It takes about 1.9 eV to lift an electron across the forbidden gap of SrCdGeSe₄.

CdEr₂S₄'s forbidden gap is 1.8 eV.

Cd₂GeO₄ is a wide-gap material. Its forbidden gap is approximately 3.15 eV.

The forbidden gap is 2.45 eV in Cs₂Cd₃Te₄, against 1.48 eV in CdTe.

The forbidden gap of CsCdGdSe₃ is 2.6 eV.